formula, source, electron mass [m_e]
"ZnO (polaron mass, magnetic field perpendicular to c)", measured, 0.34
"Cd2SnO4 (film, 4.7e+19 carriers per cm³, degenerate n-type, varies with carrier density)", measured, 0.11
"AlAs (F-43m, zincblende, longitudinal)", measured, 1.1
"GaAs (from mobility, approximate)", measured, 0.06
"GaAs (conduction band edge, Gamma valley)", measured, 0.067
"AlAs (density-of-states, low temperature)", measured, 0.71
"Pb0.992Ge0.008Te (film, rhombohedral, cyclotron mass, T valley, B parallel c, spin up-up transition, n-type, transverse, 2 K)", measured, 0.027
"PbS (low temperature, longitudinal)", measured, 0.11
"ZnSb (orthorhombic, transverse)", measured, 0.146
"ZnSe (F-43m, zincblende, density-of-states, 300 K)", measured, 0.17
ZnTe (cubic (Td)), measured, 0.12
"HgTe (1.2e+16 carriers per cm³, low temperature, 1.1-4.2 K)", measured, 0.027
"Ga0.996Al0.004As (polycrystal, 1.8e+18 carriers per cm³, n-type, 300 K)", measured, 0.064
"Si (Fd-3m, diamond, density-of-states, total of all valleys, 298 K)", measured, 1.06
InAs (300 K), measured, 0.024
Si (longitudinal), measured, 0.92
"AlSb (zincblende, transverse)", measured, 0.26
GaAs (averaged effective mass), measured, 0.067
"SiC (6H, M-L direction, along c)", measured, 2
"Si (longitudinal, 4.2 K)", measured, 0.916
"AlAs (X-point minimum, approximate, transverse)", measured, 0.19
"SiC (P63mc, 4H, axially averaged analysis, along c)", measured, 0.29
"SiC (F-43m, 3C, longitudinal)", measured, 0.68
Si (averaged effective mass), measured, 0.33